Laboratory data

compound, source, reflectance [%]
"Cu2O (Pn-3m, at 546 nm, cuprite)", lab-measured, 26
"Pt (film, at 444 nm)", lab-measured, 58
"CuS (P63/mmc, at 600 nm, covellite, minimum)", lab-measured, 3
"FeTiO3 (at 650 nm, ilmenite, natural mineral, along c)", lab-measured, 18
"Ag3AsS3 (at 540 nm, proustite, minimum)", lab-measured, 30
"As (film, at 589 nm, 298 K)", lab-measured, 46
"PdNiAs (at 440 nm, majakite)", lab-measured, 47
"Bi4TeS2 (R-3m, at 640 nm, joséite, R1, lower of two polarisations, natural mineral)", lab-measured, 56
"SiO2 (at 589 nm, cristobalite)", lab-measured, 3.8
"C (Fd-3m, at 400 nm, diamond, natural diamond)", lab-measured, 18
Al (at 1060 nm), lab-measured, 94
"InSb (at 54400 nm, reststrahlen peak maximum, 298 K)", lab-measured, 84
"Cu (at 600 nm, polished surface, 1242 K)", lab-measured, 82
"Cu2FeSnS4 (at 589 nm, stannite, in air, along c)", lab-measured, 28
"Pb14As6S23 (at 584 nm, jordanite, natural mineral, least principal value)", lab-measured, 37
"Au (film, at 1500 nm, electrolytically deposited)", lab-measured, 97